Values from experiment

Researchers measured TiB2 (liquid metal, in argon, with Co) and found that its work of adhesion is 2.59 J/m².
Researchers measured Al2O3 (solid metal, with Fe, 1373 K) and found that its work of adhesion is 0.76 J/m².
Researchers measured Al2O3 (sapphire, liquid metal, in vacuum, with Ni0.99Zr0.01, 1773 K) and found that its work of adhesion is 0.5 J/m².
Researchers measured CeO1.8 ((111) face, solid metal particles, ultrahigh vacuum, with Ag) and found that its work of adhesion is 2.5 J/m².
Researchers measured HfB2 (liquid metal, in argon, with Ni) and found that its work of adhesion is 1.43 J/m².
When BN (cubic, liquid metal, with Ga, 1373 K) is measured, the work of adhesion is 0.225 J/m².
When HfC (liquid metal, in vacuum, with Fe, 1823 K) is measured, the work of adhesion is 2.87 J/m².
Researchers measured Al2O3 (liquid metal, at metal's melting point, with Al) and found that its work of adhesion is 0.95 J/m².